Experimental results

Na3Fe(CN)6(H2O) (against sodium nitroprusside, for Fe) by measurement -> isomer shift 0.22 mm/s
Fe0.536Cr0.464 (P42/mnm, powder, sigma, relative to alpha-Fe at room temperature; average over sites, for Fe, 298 K) by measurement -> isomer shift -0.17 mm/s
Fe3O4 (Fd-3m, spinel, relative to iron metal; A site Fe3+, for Fe, 298 K) by measurement -> isomer shift 0.29 mm/s
SrFeO4 (relative to alpha-Fe, for Fe, 298 K) by measurement -> isomer shift -0.86 mm/s